| formula | saturation moment per atom [μB], measured |
|---|---|
| Gd3Fe5O12 | 0.8 |
| MgFe2O4 (Fd-3m, spinel, about 90% inverse spinel) | 0.16 |
| Ba2Co2Fe12O22 (Y-type, 0 K) | 0.26 |
| YMnO3 (film, hexagonal, average per Mn over oxygen-deficient strained film on Al2O3 with coexisting ferromagnetic and antiferromagnetic regions) | 0.04 |
| Fe2O3 (γ, defect spinel, 4.2 K) | 0.47 |
| TmFe10V2 (I4/mmm, ThMn12 type, 4.2 K) | 0.86 |
| Fe (298 K) | 2.2 |
| Gd (P63/mmc, hcp, purified sample, 99.99%, 0 K) | 7.5 |
| NiFe2O4 (Fd-3m, inverse spinel, approximate, low temperature) | 0.33 |
| MnBi (P63/mmc, NiAs type, annealed above 200 C) | 2 |
| Gd3Fe28.4V0.6H6.9 (C2/m, powder, 298 K) | 1.1 |
| Th2Fe14B (4.2 K) | 1.8 |